Laboratory data

Measurements on Ge (second acceptor level (2-/-), activation energy for electron emission, for vacancy-oxygen centre) yield a defect level below the conduction band of 0.28 eV.
Measurements on SiC (P63mc, 6H, tentative assignment, n-type, electron-irradiated, for C vacancy) yield a defect level below the conduction band of 0.5 eV.
By experiment, one obtains for GaN (Fe-related trap, for Fe) a defect level below the conduction band of 0.66 eV.
By experiment, one obtains for SiO2 (amorphous, film, optical depth, Coulombic attractive electron trap, tentatively attributed to immobile Na ions, for Na) a defect level below the conduction band of 2.4 eV.
Measurements on Si (ion-implanted at Si-SiO2 interface, for Mn) yield a defect level below the conduction band of 0.43 eV.
Measurements on FeSi2 (ceramic, low-temperature semiconducting phase, donor, Fe0.9Co0.1Si2, for Co) yield a defect level below the conduction band of 0.013 eV.
Measurements on Si (double donor, singly ionized charge state, substitutional, thermal emission activation energy, for S) yield a defect level below the conduction band of 0.59 eV.
By experiment, one obtains for Si (acceptor, 2-/- transition, for divacancy) a defect level below the conduction band of 0.23 eV.